Experimental results

RbCrI3 (powder, β, 293 K) | experimental | unit cell a = 13.772 Å, b = 8 Å, c = 7.069 Å
Mn2Nb (P63/mmc, powder, C14, second phase present) | experimental | unit cell a = 4.89 Å, c = 8 Å
Na6Pb3(PS4)4 (α, trigonal) | experimental | unit cell a = 19.453 Å, c = 6.172 Å
Mg(UO2)2(PO4)2(H2O)10 (saleeite) | experimental | unit cell a = 6.951 Å, b = 19.947 Å, c = 9.896 Å
LuNiSi2 (CeNiSi2 type) | experimental | unit cell a = 3.851 Å, b = 15.81 Å, c = 3.851 Å
ThRh3 (Pm-3m, L1_2) | experimental | unit cell a = 4.148 Å
Ba0.9La0.1Zr0.25Sn0.25In0.5O2.93H0.26 (hydrated at 250 °C, 298 K) | experimental | unit cell a = 4.195 Å
NH4ClO4 (H0_5 type (cubic), 528 K) | experimental | unit cell a = 7.67 Å
ZrS (Fm-3m, NaCl type, 298 K) | experimental | unit cell a = 5.152 Å
NiSi (MnP type) | experimental | unit cell a = 5.18 Å, b = 3.34 Å, c = 5.62 Å
BaCO3 (witherite, Pmcn setting) | experimental | unit cell b = 8.83 Å
PbO (β-PbO massicot, orthorhombic) | experimental | unit cell a = 5.89 Å